Researchers measured Cu (typical commercial-purity value) and found that its Young's modulus is 117 GPa.

When W (bcc, 293 K) is measured, the Young's modulus is 407 GPa.

When TiN (film, cubic, indentation modulus, 3.1 um PACVD coating on WC-Co) is measured, the Young's modulus is 336 GPa.

Researchers measured C (Fd-3m, polycrystal, diamond, isotropic aggregate average computed from measured single-crystal constants, 300 K) and found that its Young's modulus is 1141 GPa.

When CrMnFeCoNi (polycrystal, fcc, 198 K) is measured, the Young's modulus is 209 GPa.

When MoNbTaVW is measured, the Young's modulus is 180 GPa.

Researchers measured Ni2MnGa (commercial magnetic shape memory alloy, nominal composition, along [111]) and found that its Young's modulus is 200 GPa.

Researchers measured Au (373 K) and found that its Young's modulus is 75.8 GPa.

Researchers measured MoS2 (film, suspended flakes of 5 to 25 layers, in the basal plane) and found that its Young's modulus is 330 GPa.

When SiO2 (amorphous, silica glass, increases somewhat with strain, 293 K) is measured, the Young's modulus is 73 GPa.

When LaB6 (293 K) is measured, the Young's modulus is 478.56 GPa.

When Co (298 K) is measured, the Young's modulus is 210 GPa.

When CdTe (along [011], 300 K) is measured, the Young's modulus is 40 GPa.

When Fe3O4 (polycrystal, cubic, isotropic average from single-crystal data, 293 K) is measured, the Young's modulus is 230 GPa.

When TiO2 (film, deposited at 1e-4 mbar O2) is measured, the Young's modulus is 190.52 GPa.

When BeO (ceramic, dense, grain size 20 um, 298 K) is measured, the Young's modulus is 400 GPa.